Measured properties

composition	monoclinic angle β (experimental) [°]
IrAs2 (arsenopyrite, 298 K)	113.27
CuSO4(H2O)3 (bonattite)	97.03
NH3B3H7 (low-temperature form, 193 K)	115.2
Na2Mg3Al2Si8O22(OH)2 (glaucophane II, 298 K)	103.67
MgK2(PO3)4	102.84
CaAl2Si4O12(H2O)2 (wairakite, monoclinic)	90.5
NaMnIn2(PO4)3 (monoclinic)	115.21
Zn3V2TeO10 (monoclinic)	98.653